Task: give the experimental result for Pt (at 8270 nm).
Answer: reflectance 96.9 %

Q: What reflectance has been measured for Eu (at 400 nm, smooth surface, 298 K)?
A: 54 %.